Bi2Ti2O7 is a semiconductor. Its band gap is 3.0 eV. For Re24Ti5, the band gap is zero. FeTi has no band gap: it is a metal. Er2Ti2S2O5 exhibits a band gap of 1.94 eV.